Laboratory data

Task: give the experimental result for InAs.
Answer: bulk modulus 57.2 GPa